| formula | saturation magnetostriction [10⁻⁶], measured |
|---|---|
| MnFe2O4 (along [111], 300 K) | 5 |
| Ni (polycrystal, 298 K) | -34 |
| Ho3Fe5O12 (along [111], 298 K) | -4 |
| Ni (along [111], 298 K) | -24.3 |
| Fe88.9Al11.1 (along [100]) | 57 |
| Fe0.942Si0.058 (bcc, approximate value, along [100]) | 27 |
| Fe0.83Ga0.17 (polycrystal, zone-melted 10 mm rod, along rod axis, good <001> texture, no prestress) | 160 |
| Fe0.957Mo0.043 (along [111], 293 K) | -8 |
| Fe79B17Si4 (amorphous, film, as-deposited, rf sputtered on glass) | 42.9 |
| Ni89.5Co1.0Si9.2 (polycrystal, 90 K) | -7 |
| Fe72.5Ga27.5 (Fm-3m, polycrystal, DO3, directionally solidified, minor A2 present) | 99 |
| Ti0.10Fe2.90O4 (along [111], 173 K) | 81 |
| Y3Fe4.3Sc0.7O12 (along [111], 77 K) | -1.45 |
| Co0.5Fe0.5 (along [111]) | 41.3 |
| Mn0.10Fe2.90O4 (along [111], 173 K) | 71 |
| Ni0.745Fe0.255 (cooled at 1.2 C/h, more nearly ordered, along [100], 298 K) | 12 |